Experimental results

## NaBr (293 K)
Measured results
elastic constant C44: 9.7 GPa

## CdS (hexagonal, 293 K)
Measured results
elastic constant C44: 14.7 GPa

## KI (Fm-3m, NaCl type, 298 K)
Measured results
elastic constant C44: 3.73 GPa

## Be (P63/mmc, hcp, adiabatic, 298 K)
Measured results
elastic constant C44: 154.9 GPa

## BaTiO3 (tetragonal)
Measured results
elastic constant C44: 54.3 GPa

## Cu0.9583Ga0.0417
Measured results
elastic constant C44: 74.1 GPa

## K2.89Li1.55Nb5.11O15 (tetragonal, constant electric field)
Measured results
elastic constant C44: 68 GPa

## ZrO2 (cubic)
Measured results
elastic constant C44: 60 GPa

## GaP (300 K)
Measured results
elastic constant C44: 70.47 GPa

## Al (773.2 K)
Measured results
elastic constant C44: 20.63 GPa

## Dy
Measured results
elastic constant C44: 24.3 GPa

## Zn (hexagonal)
Measured results
elastic constant C44: 37.9 GPa

## Nb (300 K)
Measured results
elastic constant C44: 28.73 GPa

## NaCl (Fm-3m, NaCl structure, adiabatic, 1073 K)
Measured results
elastic constant C44: 9.43 GPa

## HgTe
Measured results
elastic constant C44: 22.2 GPa

## GaAs (F-43m, β-ZnS type, 298 K)
Measured results
elastic constant C44: 59.52 GPa

## KBr (Fm-3m, NaCl structure, adiabatic, 298 K)
Measured results
elastic constant C44: 5.07 GPa

## Tl (P63/mmc, hcp, 300 K)
Measured results
elastic constant C44: 7.3 GPa

## Bi (trigonal, 293 K)
Measured results
elastic constant C44: 10.8 GPa

## LiF (Fm-3m, NaCl structure, 973 K)
Measured results
elastic constant C44: 49.7 GPa

## Ti
Measured results
elastic constant C44: 46.7 GPa

## Bi12SiO20 (I23, cubic)
Measured results
elastic constant C44: 25 GPa

## NaCl (cubic, 298 K)
Measured results
elastic constant C44: 12.87 GPa

## KH2AsO4 (I-42d, tetragonal, 298 K)
Measured results
elastic constant C44: 12 GPa